Values from experiment

Mg1.6Fe1.1Sb0.3O4 (Fd-3m, polycrystal, spinel) | experimental | saturation moment per atom 0.17 μB
Ba2Co2Fe28O46 (X-type hexaferrite, 0 K) | experimental | saturation moment per atom 0.59 μB
CoFeCrO4 (spinel, 4 K) | experimental | saturation moment per atom 0.143 μB
Ni | experimental | saturation moment per atom 0.62 μB
PbFe12O19 (P63/mmc, magnetoplumbite, crystal-oriented sample, extrapolated to 0 K and infinite field, 0 K) | experimental | saturation moment per atom 0.625 μB
NiFe1.55Al0.45O4 (annealed, extrapolated to 0 K) | experimental | saturation moment per atom 0.0871 μB
La0.60Sr0.40Fe0.10Mn0.90O3 (perovskite, maximum field 2 T, 10 K) | experimental | saturation moment per atom 0.622 μB
Fe0.7Co0.3 | experimental | saturation moment per atom 2.5 μB